Values from experiment

By experiment, one obtains for SiC (ceramic, α, sintered) a Young's modulus of 410 GPa.

By experiment, one obtains for Cu (Fm-3m, fcc) a Young's modulus of 129.8 GPa.

Measurements on Rh (Fm-3m, fcc) yield a Young's modulus of 378.54 GPa.

Measurements on Mo (polycrystal, 99.95% pure rolled sheet) yield a Young's modulus of 317 GPa.

By experiment, one obtains for TiC (fibre, tensile modulus) a Young's modulus of 450 GPa.

Measurements on Fe (ingot iron) yield a Young's modulus of 207 GPa.

Measurements on SiO2 (amorphous) yield a Young's modulus of 76.5 GPa.

Measurements on C (Fd-3m, diamond, indenter tip, reference value) yield a Young's modulus of 1140 GPa.

By experiment, one obtains for Al2O3 (hexagonal) a Young's modulus of 375 GPa.

Measurements on Co yield a Young's modulus of 206.9 GPa.

By experiment, one obtains for Al (EC grade conductor) a Young's modulus of 68.9 GPa.

Measurements on Sr(Zr0.8Gd0.2)O2.9 (ceramic) yield a Young's modulus of 160 GPa.

By experiment, one obtains for BeO (ceramic, about 5% porosity) a Young's modulus of 310 GPa.

Measurements on LiI (Fm-3m, polycrystal, NaCl structure, Voigt-Reuss-Hill average of single-crystal constants, 298 K) yield a Young's modulus of 27.45 GPa.

By experiment, one obtains for Al2O3 (R-3c, α, sapphire, along 60° to c) a Young's modulus of 345 GPa.

Measurements on Al2O3 (ceramic, 1273 K) yield a Young's modulus of 322 GPa.

By experiment, one obtains for Si3N4 (ceramic, pressureless sintered, density 3.15 g/cm3) a Young's modulus of 294.18 GPa.

By experiment, one obtains for W (bcc, 1366 K) a Young's modulus of 345 GPa.

By experiment, one obtains for Pt (drawn) a Young's modulus of 166.85 GPa.

By experiment, one obtains for Si3N4 (ceramic, bearing-grade ceramic, density 3.07-3.21 g/cm3, 293 K) a Young's modulus of 310 GPa.

By experiment, one obtains for Fe a Young's modulus of 197.9 GPa.

Measurements on Al2O3 (ceramic, approximate value, high-purity alumina) yield a Young's modulus of 400 GPa.

By experiment, one obtains for Mo (polycrystal, as-rolled, 298 K) a Young's modulus of 290 GPa.

Measurements on MgAl2O4 (ceramic, spinel, 298 K) yield a Young's modulus of 238 GPa.

By experiment, one obtains for Mg (220 K) a Young's modulus of 46.4 GPa.

Measurements on Sr yield a Young's modulus of 13.5 GPa.

Measurements on Nb (polycrystal, compact niobium, 293 K) yield a Young's modulus of 103 GPa.

By experiment, one obtains for Al (Fm-3m, α-Al, fcc) a Young's modulus of 70.2 GPa.

By experiment, one obtains for As2S3 (amorphous, glass) a Young's modulus of 15.85 GPa.

By experiment, one obtains for Au (Fm-3m, fcc, along [100]) a Young's modulus of 41 GPa.

By experiment, one obtains for TiO2 (P42/mnm, polycrystal, rutile, 298 K) a Young's modulus of 282 GPa.

By experiment, one obtains for W (293 K) a Young's modulus of 410 GPa.